Measured properties

Researchers measured KH (298 K) and found that its formation enthalpy is -13.6 kcal/mol.

When NaBO2(H2O)2 (298 K) is measured, the formation enthalpy is -378 kcal/mol.

When ZnS is measured, the formation enthalpy is -46 kcal/mol.

Researchers measured TiF3 (298 K) and found that its formation enthalpy is -343.1 kcal/mol.

When NH4HCO3 is measured, the formation enthalpy is -205.3 kcal/mol.

When AuCu3 (298.15 K) is measured, the formation enthalpy is -6.84 kcal/mol.

Researchers measured In2Se3 (298 K) and found that its formation enthalpy is -82.2 kcal/mol.

Researchers measured InCl (298 K) and found that its formation enthalpy is -44.6 kcal/mol.

When NaSe (298 K) is measured, the formation enthalpy is -46.4 kcal/mol.

When KNO3 (298 K) is measured, the formation enthalpy is -119.2 kcal/mol.

Researchers measured PbO and found that its formation enthalpy is -50.3 kcal/mol.

Researchers measured MnO2 (pyrolusite, 298 K) and found that its formation enthalpy is -124.2 kcal/mol.